Values from experiment

Experiments find that Si (interstitial-limited, for Au, 973 to 1573 K) has a diffusion prefactor D0 of 0.000244 cm²/s.
Experiments find that Si (neutral-vacancy component of diffusivity, for In) has a diffusion prefactor D0 of 0.785 cm²/s.
Experiments find that Au (dilute, for Al) has a diffusion prefactor D0 of 0.052 cm²/s.
Experiment gives Te (for Sb, in the basal plane, 551 to 647 K) a diffusion prefactor D0 of 1.34 cm²/s.
Experiment gives Ni (Fm-3m, fcc, first term of two-exponential fit, for Ni, 879 to 1673 K) a diffusion prefactor D0 of 0.85 cm²/s.
Experiment gives Zn (for In, in the basal plane, 544 to 686 K) a diffusion prefactor D0 of 0.14 cm²/s.
Experiment gives Tl (α, for Tl, in the basal plane) a diffusion prefactor D0 of 0.4 cm²/s.
Experiments find that Na0.78WO3 (for Na) has a diffusion prefactor D0 of 0.87 cm²/s.
Experiment gives Mo (Im-3m, bcc, first term of two-exponential fit, for Mo, 1363 to 2723 K) a diffusion prefactor D0 of 0.126 cm²/s.
Experiments find that Sn (for Sb, along [001], 470 to 500 K) has a diffusion prefactor D0 of 79 cm²/s.
Experiments find that Pb (fcc, self-diffusion, for Pb) has a diffusion prefactor D0 of 1.37 cm²/s.
Experiments find that Al (for Al, 700 to 900 K) has a diffusion prefactor D0 of 1.7 cm²/s.